{"formula": "CuCrO2 (film, p-type combustion-processed film, 180 C)", "source": "lab-measured", "hole mobility [cm²/(V s)]": 0.23}
{"formula": "Ge (near-intrinsic impurity level, 500 K)", "source": "lab-measured", "hole mobility [cm²/(V s)]": 400}
{"formula": "GaAs (2.4e+18 carriers per cm³, p-type, 297 K)", "source": "lab-measured", "hole mobility [cm²/(V s)]": 102}
{"formula": "PbTe (8.5e+18 carriers per cm³, p-type, carrier density from 77 K Hall coefficient, Hall, 296 K)", "source": "lab-measured", "hole mobility [cm²/(V s)]": 861}
{"formula": "C (film, diamond, B-doped homoepitaxial film, [B] 1.5e17 cm-3, maximum mobility near 250 K, 250 K)", "source": "lab-measured", "hole mobility [cm²/(V s)]": 479}
{"formula": "RhSb3 (Im-3, skutterudite, Hall, 298 K)", "source": "lab-measured", "hole mobility [cm²/(V s)]": 3000}
{"formula": "PbSe", "source": "lab-measured", "hole mobility [cm²/(V s)]": 950}
{"formula": "AlSb (pulled, est. impurities 4e16 cm-3, 77 K)", "source": "lab-measured", "hole mobility [cm²/(V s)]": 3700}
{"formula": "GaAs (F-43m, zincblende, purest material, drift, 300 K)", "source": "lab-measured", "hole mobility [cm²/(V s)]": 320}
{"formula": "Cu2FeSnS4 (film, 4.8e+21 carriers per cm³, p-type, polycrystalline, spray pyrolysis, post-sulfurized, Hall)", "source": "lab-measured", "hole mobility [cm²/(V s)]": 0.78}
{"formula": "FeSi2 (ceramic, low-temperature semiconducting phase, Mn-doped p-type, sintered, Hall, 298 K)", "source": "lab-measured", "hole mobility [cm²/(V s)]": 8}
{"formula": "Si (doping 1e15 cm-3, 300 K)", "source": "lab-measured", "hole mobility [cm²/(V s)]": 500}
{"formula": "C (Fd-3m, diamond, typical moderately doped material, 300 K)", "source": "lab-measured", "hole mobility [cm²/(V s)]": 2100}
{"formula": "InSb (F-43m, 1e+17 carriers per cm³, zincblende, 77 K)", "source": "lab-measured", "hole mobility [cm²/(V s)]": 3000}
{"formula": "BN (5e+18 carriers per cm³, cubic, p-type, Hall)", "source": "lab-measured", "hole mobility [cm²/(V s)]": 500}
{"formula": "GaAs (F-43m, zincblende, undoped, 298 K)", "source": "lab-measured", "hole mobility [cm²/(V s)]": 400}
{"formula": "RhSb3 (Im-3, film, 1e+20 carriers per cm³, skutterudite, annealed film on sapphire, about 90 nm thick, Hall, 298 K)", "source": "lab-measured", "hole mobility [cm²/(V s)]": 30}
{"formula": "C (Fd-3m, film, 1e+15 carriers per cm³, diamond, B-doped, homoepitaxial on (001), 298 K)", "source": "lab-measured", "hole mobility [cm²/(V s)]": 2000}
{"formula": "Al0.35Ga0.65N (film, 7.4e+18 carriers per cm³, p-type, Mg-doped about 1e20 cm-3, semipolar layer coalesced from nanowires, Hall, 298 K)", "source": "lab-measured", "hole mobility [cm²/(V s)]": 8.85}
{"formula": "Sb2Se3", "source": "lab-measured", "hole mobility [cm²/(V s)]": 50}
{"formula": "Cu2O (Pn-3m, cubic, approximate)", "source": "lab-measured", "hole mobility [cm²/(V s)]": 100}
{"formula": "Si (purest material available, 300 K)", "source": "lab-measured", "hole mobility [cm²/(V s)]": 425}
{"formula": "CdTe (F-43m, zincblende, high-purity, 300 K)", "source": "lab-measured", "hole mobility [cm²/(V s)]": 100}
{"formula": "BiCuSe0.96Te0.04O (polycrystal, 5.4e+18 carriers per cm³, Hall, 298 K)", "source": "lab-measured", "hole mobility [cm²/(V s)]": 3.17}